Experimental results

CoSi2 | lab-measured | melting point 1330 °C
NpF6 | lab-measured | melting point 54 °C
Yb5In2Sb6 (orthorhombic, congruent) | lab-measured | melting point 767 °C
Cu2GeSe3 | lab-measured | melting point 788 °C
Mo3Ir | lab-measured | melting point 2110 °C
K2Mo3O10 | lab-measured | melting point 571 °C
CaF2 | lab-measured | melting point 1414 °C
SiC (F-43m, zincblende) | lab-measured | melting point 2800 °C
V2C (incongruent) | lab-measured | melting point 2187 °C
PuF6 | lab-measured | melting point 50.7 °C
Cd(ClO3)2(H2O)2 | lab-measured | melting point 80 °C
Pt0.899Ir0.101 (Pt-10 wt% Ir) | lab-measured | melting point 1800 °C
TiF3 | lab-measured | melting point 1200 °C
PbBi4Te7 (reported as congruent) | lab-measured | melting point 585 °C
LiClO3 (rhombohedral) | lab-measured | melting point 127.6 °C
Rn | lab-measured | melting point -71 °C
InBr (orthorhombic) | lab-measured | melting point 285 °C
PbS (galena) | lab-measured | melting point 1115 °C
Ce2S3 (γ) | lab-measured | melting point 1890 °C
Pd (99.5% purity) | lab-measured | melting point 1554 °C
Cs | lab-measured | melting point 28.3 °C
Nb2C (hcp (L'3)) | lab-measured | melting point 3100 °C
Ba3PuCl9 (incongruent) | lab-measured | melting point 758 °C
YZn (congruent) | lab-measured | melting point 1105 °C